| compound | monoclinic angle β [°], experimental |
|---|---|
| Pb2(NO3)(PO4)(H2O) | 113 |
| CaZnSiO4(H2O) (clinohedrite) | 103.39 |
| (PbS)1.12VS2 (VS2 (H) subcell of misfit layer compound) | 98.95 |
| Ca0.35Mn0.17Mg4.05Fe2.50Si7.9Al0.1O22(OH)2 (C-cummingtonite) | 102.11 |
| Y2FeBe2Si2O10 (gadolinite-(Y), natural sample) | 90.31 |
| SrCuP2O7 (form I, alpha-Ca2P2O7 type) | 90.6 |
| SiO2 (coesite, Al-doped, about 400 ppmw Al, 298 K) | 120.29 |
| Yb2(SO4)3(H2O)8 | 101.98 |
| NaBeSi3O7(OH) (eudidymite) | 103.75 |
| Ag2Mn2Fe(VO4)3 (alluaudite type) | 111.61 |
| Ca3TeO6 | 90.24 |
| MoCl3 (α) | 124.6 |
| (H3O)2SO4 (83 K) | 101.6 |
| Sc(PO3)3 (C form) | 97.92 |
| K6Mo5O10(O2)8(H2O)5 (P21/n setting, 173 K) | 92.47 |
| NiRb2(PO3)4 (P21/n setting) | 102.12 |